Laboratory data

| formula | superconducting temperature [K], experimental |
|---|---|
| HgBa2Ca2Cu3O8 (film, Hg-1223, after oxygenation, broad resistive transition) | 135 |
| SnMo5S6 | 13.4 |
| Nb3Sn0.85Pb0.15 (Pm-3n, A15) | 18.25 |
| Sn | 3.729 |
| Bi (film, condensed thin film) | 6.173 |
| YBa2Cu3O7 (oxygen content 7-δ) | 95 |
| Ni0.3Th0.7 | 1.98 |
| Tl2Ba2CaCu2O8 (film, Tl-2212, approximate, on CeO2-buffered R-plane sapphire) | 98 |
| RuSr2GdCu2O8 (Ru-1212, resistive onset, oxygen-annealed) | 56 |
| Bi2Sr2CaCu2O8 (transition width 1.5 K) | 86 |
| YBa2Cu3O6.95 (polycrystal, orthorhombic-I) | 92 |
| Er0.5Mo6Se8 (powder, transition width 0.30 K) | 6.41 |
| Nb0.6Zr0.4 (arc-melted, annealed) | 10.9 |
| TlBa2Ca3Cu4O11 (1234) | 122 |
| Nb3Sn (Pm-3n, A15, bronze-process wire) | 17.5 |
| YBa2Cu3O7 (film, c-axis film on 80 nm CeO2 buffered YSZ) | 91 |
| CuS2 (Pa-3, pyrite type, superconducting below this temperature) | 1.56 |
| Re0.7W0.3 (σ-phase) | 4.9 |
| CsRb2C60 | 33 |
| Be (amorphous) | 9 |
| TlBa2Ca3Cu4O11 (Tl-1234, oxygen excess of unstated delta) | 114 |
| TiO (exactly stoichiometric) | 0.68 |
| YBa2Cu3O7 (Y-123, optimally doped) | 92.2 |
| HgBa2Ca2Cu3O9 (Hg-1223, highest reported, optimized doping, nominal oxygen content) | 135 |